Values from experiment

| compound | resistivity [μΩ cm], lab-measured |
|---|---|
| Ca (Fm-3m, fcc, 298 K) | 3.45 |
| VB2 (P6/mmm, AlB2 type, at liquid air temperature) | 3.5 |
| Mo0.66Re0.34 (1473 K) | 71.5 |
| Tm (at standard temperature, along a) | 87 |
| Ti5Si3 (hexagonal, 293 K) | 50 |
| MoBe12 | 20 |
| Au0.99Cd0.01 (disordered solid solution) | 2.8 |
| Cu0.805Zn0.195 (293 K) | 5.25 |
| Pr (P63/mmc, α-La type, 298 K) | 70 |
| Co (hcp) | 6.34 |
| Ni (Fm-3m, fcc, 673 K) | 30.6 |
| Au0.8Cd0.2 (disordered solid solution) | 10.9 |
| TiN (cubic, 293 K) | 30 |
| Pb (heading says room temperature, text says near 0 C) | 19.8 |
| Be (electrical conductivity) | 3.56 |
| Cu0.15Zn0.85 (ε, approximate, read from composition curve, 298 K) | 11 |